Values from experiment

By experiment, one obtains for Mo3Al8 (congruent, approximate) a melting point of 1580 °C.

Measurements on Fe (commercial purity, approximate) yield a melting point of 1540 °C.

By experiment, one obtains for FeZn13 (ζ, monoclinic, incongruent) a melting point of 530 °C.

By experiment, one obtains for Mg a melting point of 651 °C.